Experiment gives Ru (in the basal plane, 600 K) a linear thermal expansion coefficient of 6.45 10⁻⁶/K.
Experiment gives Ni2SiO4 (olivine, along a, 300 K) a linear thermal expansion coefficient of 9.5 10⁻⁶/K.
Experiments find that InN (P63mc, wurtzite, along c) has a linear thermal expansion coefficient of 3 10⁻⁶/K.
Experiment gives Ti (in-plane of sheet) a linear thermal expansion coefficient of 8.9 10⁻⁶/K.
Experiment gives MoC (298 to 1773 K) a linear thermal expansion coefficient of 8.23 10⁻⁶/K.
Experiment gives HgS (cinnabar, along c, 313 K) a linear thermal expansion coefficient of 21.5 10⁻⁶/K.
Experiment gives SiC (ceramic, β) a linear thermal expansion coefficient of 4.35 10⁻⁶/K.
Experiment gives LiNbO3 (Nd- and MgO-doped, along c) a linear thermal expansion coefficient of 2 10⁻⁶/K.
Experiments find that AlN (hexagonal, 293 to 1273 K) has a linear thermal expansion coefficient of 5.6 10⁻⁶/K.
Experiments find that LiI (Fm-3m, rocksalt) has a linear thermal expansion coefficient of 56 10⁻⁶/K.
Experiments find that ScAlMgO4 (hexagonal, along a) has a linear thermal expansion coefficient of 6.2 10⁻⁶/K.
Experiment gives Al2O3 (sapphire, along c, 1073 K) a linear thermal expansion coefficient of 8.5 10⁻⁶/K.
Experiment gives Ca (100 K) a linear thermal expansion coefficient of 17.5 10⁻⁶/K.
Experiments find that Pu (Fm-3m, polycrystal, δ, mean over phase range) has a linear thermal expansion coefficient of -8.8 10⁻⁶/K.
Experiments find that MoSi2 (ceramic) has a linear thermal expansion coefficient of 8.2 10⁻⁶/K.
Experiments find that W (293 to 473 K) has a linear thermal expansion coefficient of 4.4 10⁻⁶/K.
Experiment gives SiC (ceramic, mean) a linear thermal expansion coefficient of 4.4 10⁻⁶/K.
Experiments find that CrSi2 has a linear thermal expansion coefficient of 14.7 10⁻⁶/K.
Experiments find that MgO (ceramic, 298 to 973 K) has a linear thermal expansion coefficient of 13 10⁻⁶/K.
Experiment gives WSi2 (I4/mmm, tetragonal, MoSi2 type, 273 to 1273 K) a linear thermal expansion coefficient of 8.21 10⁻⁶/K.
Experiment gives Co3Si (793 to 1243 K) a linear thermal expansion coefficient of 16.6 10⁻⁶/K.
Experiments find that Cd (approximate, along c, 298 K) has a linear thermal expansion coefficient of 52 10⁻⁶/K.
Experiments find that SiO2 (α-quartz, along a) has a linear thermal expansion coefficient of 13.71 10⁻⁶/K.
Experiments find that Be13Zr (600 K) has a linear thermal expansion coefficient of 13.9 10⁻⁶/K.
Experiment gives Gd0.8Sr0.2Co0.9Mn0.1O3 (orthorhombic perovskite, approximate value) a linear thermal expansion coefficient of 24 10⁻⁶/K.
Experiments find that La1.5Pr0.5Cu0.95Al0.05O4 (ceramic, oxygen content 4+delta, 303 to 1273 K) has a linear thermal expansion coefficient of 13.6 10⁻⁶/K.
Experiments find that NbC (Fm-3m, NaCl type, 298 K) has a linear thermal expansion coefficient of 6.91 10⁻⁶/K.
Experiment gives KH2AsO4 (KDP type, mean over the temperature range investigated, along c) a linear thermal expansion coefficient of 50 10⁻⁶/K.
Experiment gives BaPr0.5Y0.5Co2O6 (double perovskite, oxygen-deficient (O6-delta), linear over whole range, 323 to 1073 K) a linear thermal expansion coefficient of 17.2 10⁻⁶/K.
Experiments find that LiAlSi3O8 (polycrystal, 293 to 1273 K) has a linear thermal expansion coefficient of 0.5 10⁻⁶/K.
Experiments find that PbO2 (in the basal plane, 300 K) has a linear thermal expansion coefficient of 8.4 10⁻⁶/K.
Experiments find that Ag (298 K) has a linear thermal expansion coefficient of 19.2 10⁻⁶/K.